C (Fd-3m, diamond, 298.15 K) | experimental | heat capacity 6.112 J/(mol K)
CaCO3 (calcite, 298 K) | experimental | heat capacity 83.5 J/(mol K)
Ca(NO3)2(H2O)4 (298 K) | experimental | heat capacity 300.5 J/(mol K)
InSb | experimental | heat capacity 49.2 J/(mol K)
Zr (mean over 0 to 100 °C, 273 to 373 K) | experimental | heat capacity 25.5 J/(mol K)
GeO2 (hexagonal, 298 K) | experimental | heat capacity 52.13 J/(mol K)
Bi (room temperature or 0-100 C mean) | experimental | heat capacity 25.7 J/(mol K)
CoO (Fm-3m, rock-salt (B1), 298 K) | experimental | heat capacity 55.31 J/(mol K)
MoO2 (298 K) | experimental | heat capacity 55.9 J/(mol K)
Se (γ (hexagonal), 298 K) | experimental | heat capacity 25.36 J/(mol K)
Ca3V2O8 (296.68 K) | experimental | heat capacity 251.6 J/(mol K)
V2O5 (298 K) | experimental | heat capacity 127.3 J/(mol K)
Zr (293 K) | experimental | heat capacity 24.8 J/(mol K)
Li (273 K) | experimental | heat capacity 24.15 J/(mol K)
As (291 K) | experimental | heat capacity 24.1 J/(mol K)
HgI2 (tetragonal) | experimental | heat capacity 77.88 J/(mol K)
Mg (mean over 0-100 C, 273 to 373 K) | experimental | heat capacity 24.7 J/(mol K)
TiO2 (298.15 K) | experimental | heat capacity 55.1 J/(mol K)
Fe3O4 (magnetite, mean over 32-212 F, 273 to 373 K) | experimental | heat capacity 162 J/(mol K)
BN (F-43m, zincblende, 300 K) | experimental | heat capacity 14.9 J/(mol K)
USb2 (298 K) | experimental | heat capacity 80.2 J/(mol K)
Cu (polycrystal, annealed, oxygen-free high-conductivity copper) | experimental | heat capacity 24.5 J/(mol K)
Ti (hexagonal, 99.5% pure, 293 K) | experimental | heat capacity 25 J/(mol K)
NpC0.91 (298 K) | experimental | heat capacity 50 J/(mol K)
CaSiO3 (wollastonite, 298 K) | experimental | heat capacity 85.3 J/(mol K)
NbC0.81 (ordered, ordered carbon vacancies, 300 K) | experimental | heat capacity 33.85 J/(mol K)
Li2Si2O5 (298.15 K) | experimental | heat capacity 138.07 J/(mol K)
In (mean over range, 273 to 373 K) | experimental | heat capacity 27.9 J/(mol K)
CaF2 | experimental | heat capacity 67.2 J/(mol K)
Ca3(PO4)2 (β, 298 K) | experimental | heat capacity 228.2 J/(mol K)
Be (polycrystal, grade S-200-FH) | experimental | heat capacity 16.4 J/(mol K)
SiO2 (amorphous, fused quartz, 298 K) | experimental | heat capacity 44.1 J/(mol K)